Experimental results

Experiment gives Ag0.733Cd0.267 (for Cd, 799 to 1068 K) an activation energy of diffusion of 150.52 kJ/mol.
Experiment gives Al2O3 (for O) an activation energy of diffusion of 460 kJ/mol.
Experiment gives Al (for Ag, 615 to 883 K) an activation energy of diffusion of 117.2 kJ/mol.
Experiments find that Fe (fcc, for C) has an activation energy of diffusion of 147.8 kJ/mol.